Measured properties

In the laboratory, Fe3Si (Fm-3m, film, D03, 4b-type site with 7-8 Fe nearest neighbours, 25 nm epitaxial (111) film on Ge, partly disordered, for Fe) shows a hyperfine field of 31.3 T.

In the laboratory, EuSO4 (for Eu, 0.054 K) shows a hyperfine field of 32.4 T.

In the laboratory, Fe2O3 (R-3c, hematite, weakly ferromagnetic state, for Fe, 298 K) shows a hyperfine field of 51.8 T.

In the laboratory, Fe2(PO4)O (α, Fe(II) site, for Fe, 100 K) shows a hyperfine field of 22.8 T.

According to lab measurements, Fe2O3 (hematite, corrosion deposit, for Fe, 298 K) has a hyperfine field of 51.56 T.

In the laboratory, Mg0.5Zn0.5Fe2O4 (spinel, A-site, approximate, for Fe, 77 K) shows a hyperfine field of 45.5 T.

In the laboratory, Fe2O3 (maghemite, sextet with isomer shift 0.36 mm/s, for Fe, 4.2 K) shows a hyperfine field of 53 T.

In the laboratory, Y0.9995Gd0.0005Ba2(Cu0.99Fe0.01)3O6.02 (powder, species C, Fe3+ at Cu(2) site, second of two split components, for Fe, 4.2 K) shows a hyperfine field of 51.1 T.

In the laboratory, Fe3O4 (magnetite, Fe2.5+ B site, average field, for Fe, 130 K) shows a hyperfine field of 48 T.

In the laboratory, BaFe10Mn2O19 (powder, hexaferrite, 2b site, for Fe, 300 K) shows a hyperfine field of 39.7 T.

In the laboratory, Fe1.7Ti0.3O3 (ilmenite-hematite solid solution, first of two sextets, Fe3+, for Fe, 298 K) shows a hyperfine field of 50 T.

In the laboratory, Fe7(Se0.85Te0.15)8 (A2 site, for Fe, 298 K) shows a hyperfine field of 19.8 T.

In the laboratory, SmCrO3 (distorted perovskite, for Sm, 1.3 K) shows a hyperfine field of 228 T.

In the laboratory, TbCo3FeB (6i1 site, for Fe, 85 K) shows a hyperfine field of 12.9 T.

According to lab measurements, Fe3P (powder, tetragonal, subspectrum SS6, ball-milled nanocrystalline multiphase powder, for Fe) has a hyperfine field of 23.4 T.

In the laboratory, FeNi (P4/mmm, tetrataenite, ordered taenite, Alkidirate meteorite, for Fe, 298 K) shows a hyperfine field of 28.5 T.

According to lab measurements, Pd2MnSb (Heusler, dilute 129I impurity on Sb site, from 129mTe decay, for I, 4.2 K) has a hyperfine field of 51.2 T.

According to lab measurements, Fe2O3 (hematite, for Fe, 295 K) has a hyperfine field of 51.75 T.

According to lab measurements, Fe2.49Mg0.27O4 (powder, maghemite, tetrahedral A site, for Fe, 20 K) has a hyperfine field of 50.7 T.

According to lab measurements, KFeF4 (crystalline, for Fe) has a hyperfine field of 54 T.

According to lab measurements, FeNi (completely disordered, from meteorite L1_0 alloy, for Fe, 298 K) has a hyperfine field of 31 T.

According to lab measurements, CuFe0.965Ga0.035O2 (sextet with spins 73° from c-axis, for Fe, 4.2 K) has a hyperfine field of 49 T.

In the laboratory, La0.2Ca0.8FeO2.6 (octahedral site, first of two components, for Fe, 295 K) shows a hyperfine field of 52.7 T.

According to lab measurements, CaFeO3 (perovskite, Fe3+ site, charge-disproportionated state, for Fe, 4.2 K) has a hyperfine field of 41.5 T.